Measured properties

formula & method & activation energy of diffusion [eV] \\
\hline
PbSe (slow component, for Na, 673 to 1123 K) & experiment & 1.74 \\
Ag (substitutional impurity, for Zn) & experiment & 1.8 \\